Experiment gives ZnS (F-43m, sphalerite) a unit cell of a = 5.4 Å.
Experiment gives In3AsS3 (cubic) a unit cell of a = 10.796 Å.
Experiments find that Co2.33Sb0.67O4 (Fd-3m, spinel) has a unit cell of a = 8.54 Å.
Experiment gives TcF5 (orthorhombic, CrF5 type) a unit cell of b = 5.8 Å.
Experiment gives Al3Dy (R-3m, high-temperature, HoAl3 type) a unit cell of a = 6.07 Å, c = 35.94 Å.
Experiment gives UO3 (β, monoclinic) a unit cell of a = 10.34 Å, b = 14.33 Å, c = 3.91 Å.
Experiments find that HgSe (298 K) has a unit cell of a = 6.082 Å.
Experiment gives GdCoB4 (298 K) a unit cell of b = 11.451 Å.
Experiment gives ZnDy6Si2S14 (hexagonal) a unit cell of a = 9.738 Å, c = 5.609 Å.
Experiments find that NdBrH2 (R-3m) has a unit cell of a = 3.923 Å, c = 31.32 Å.
Experiment gives Ba0.95Ca0.05Ti0.95Zr0.03Sn0.02O3 (P4mm, tetragonal perovskite, coexists with orthorhombic phase, 298 K) a unit cell of a = 4.007 Å, c = 4.037 Å.
Experiments find that HgTlAsS3 (christite, natural) has a unit cell of a = 6.11 Å, b = 16.19 Å, c = 6.11 Å.